Reported measurements

Experiments find that K0.648Na0.273Ca0.079Al1.079Si2.921O8 (triclinic feldspar, K-exchanged natural plagioclase) has a unit cell of a = 8.425 Å, b = 12.964 Å, c = 7.203 Å. Experiments find that GeSb2Te4 (Fm-3m, NaCl-type) has a unit cell of a = 6.044 Å. Experiment gives Al4(PO4)3(OH)3 (trolleite, monoclinic) a unit cell of a = 18.857 Å. Experiment gives CuAu (CuAu II, orthorhombic, 298 K) a unit cell of a = 3.96 Å, b = 39.66 Å, c = 3.69 Å.